Measured properties

[experimental] NpPd2Sn: unit cell = a = 10.004 Å, b = 4.535 Å, c = 6.961 Å
[experimental] GeI2 (P-3m1, CdI2 type): unit cell = a = 4.245 Å